## CuCr2Se3.4Br0.6
Experimental results
Curie temperature: 345 K

## Ni0.8869V0.1131
Experimental results
Curie temperature: 19 K